{"formula": "Pb(Mg0.2333Nb0.4667Ti0.3)O3 (pseudo-tetragonal (4mm), poled along [001])", "source": "lab-measured", "elastic constant C13 [GPa]": 101}
{"formula": "Bi (trigonal, 295 K)", "source": "lab-measured", "elastic constant C13 [GPa]": 24.7}
{"formula": "Be3Al2Si6O18 (beryl, 298 K)", "source": "lab-measured", "elastic constant C13 [GPa]": 118.5}
{"formula": "AlN (P63mc, wurtzite)", "source": "lab-measured", "elastic constant C13 [GPa]": 101}
{"formula": "H2O (ice (hexagonal))", "source": "lab-measured", "elastic constant C13 [GPa]": 5.6}
{"formula": "U (α, 293 K)", "source": "lab-measured", "elastic constant C13 [GPa]": 22}
{"formula": "Al2O3 (900 K)", "source": "lab-measured", "elastic constant C13 [GPa]": 105.71}
{"formula": "Tl (hexagonal, adiabatic, 298 K)", "source": "lab-measured", "elastic constant C13 [GPa]": 29}
{"formula": "SiO2 (α quartz)", "source": "lab-measured", "elastic constant C13 [GPa]": 12}
{"formula": "CaCO3 (R-3c, calcite, 298 K)", "source": "lab-measured", "elastic constant C13 [GPa]": 50.76}
{"formula": "NaNO3 (nitratine, 298 K)", "source": "lab-measured", "elastic constant C13 [GPa]": 19.3}
{"formula": "CdS (P63mc, hexagonal, 298 K)", "source": "lab-measured", "elastic constant C13 [GPa]": 46.16}
{"formula": "Al2SiO5 (andalusite)", "source": "lab-measured", "elastic constant C13 [GPa]": 116.2}
{"formula": "Hf (hexagonal, 298 K)", "source": "lab-measured", "elastic constant C13 [GPa]": 66.1}
{"formula": "Cd (80 K)", "source": "lab-measured", "elastic constant C13 [GPa]": 41.29}
{"formula": "SiO2 (quartz)", "source": "lab-measured", "elastic constant C13 [GPa]": 11.7}